Laboratory data

In the laboratory, CNI (298.15 K) shows a standard entropy of 96.2 J/(mol K).
In the laboratory, MnS (298 K) shows a standard entropy of 78.2 J/(mol K).
According to lab measurements, SnO (298 K) has a standard entropy of 54.68 J/(mol K).
According to lab measurements, Cu2S (α) has a standard entropy of 120.92 J/(mol K).
According to lab measurements, K2SO4 (298 K) has a standard entropy of 176 J/(mol K).
According to lab measurements, NiAs (298.15 K) has a standard entropy of 45.4 J/(mol K).
According to lab measurements, Fe3C (298 K) has a standard entropy of 104.6 J/(mol K).
According to lab measurements, Sb2O3(H2O)3 (amorphous) has a standard entropy of 216 J/(mol K).
In the laboratory, PbSeO4 (298 K) shows a standard entropy of 167.8 J/(mol K).
In the laboratory, Mn2O3 (298 K) shows a standard entropy of 110 J/(mol K).
According to lab measurements, KAlSi3O8 (P-1, microcline, 298 K) has a standard entropy of 214.2 J/(mol K).
In the laboratory, Al (Fm-3m, fcc (A1), 298 K) shows a standard entropy of 28.31 J/(mol K).